Laboratory data

By experiment, one obtains for Na2UF6 (Fm-3m, α, cubic fluorite type, unannealed, metal atoms statistically distributed) a unit cell of a = 5.58 Å.
Measurements on Ce2Li2Ge3 yield a unit cell of a = 4.48 Å, b = 18.85 Å, c = 6.96 Å.
Measurements on C (Fd-3m, diamond) yield a unit cell of a = 3.56 Å.
Measurements on Na2CeO3 (α, cubic) yield a unit cell of a = 4.82 Å.
By experiment, one obtains for Al5C3N (P63mc, hexagonal) a unit cell of a = 3.29 Å, c = 21.59 Å.
By experiment, one obtains for Pb5(CrO4)2(PO4)2(H2O) (embreyite) a unit cell of a = 9.76 Å, b = 5.64 Å, c = 7.13 Å.
Measurements on ZrH2 (tetragonal, 298 K) yield a unit cell of c = 4.45 Å.
By experiment, one obtains for UCo2Si2 (I4/mmm, ThCr2Si2 type) a unit cell of a = 3.92 Å, c = 9.61 Å.
By experiment, one obtains for LiCoSbO4 (spinel) a unit cell of a = 8.56 Å.
Measurements on RuO2 (P42/mnm, rutile) yield a unit cell of a = 4.5 Å, c = 3.1 Å.
Measurements on WB (I41/amd, Bg) yield a unit cell of a = 3.13 Å, c = 16.96 Å.
Measurements on Cr (cubic, unreacted Cr layer in SiC/Cr/SiC diffusion bond) yield a unit cell of a = 2.88 Å.
By experiment, one obtains for Cu2Se (Fm-3m, berzelianite) a unit cell of a = 5.74 Å.
By experiment, one obtains for KSH (Fm-3m, rock-salt) a unit cell of a = 6.6 Å.
By experiment, one obtains for PbTe (fcc, 298 K) a unit cell of a = 6.45 Å.
Measurements on La2LiGe6 (La2AlGe6 type, mS36) yield a unit cell of a = 8.36 Å, b = 8.86 Å, c = 10.85 Å.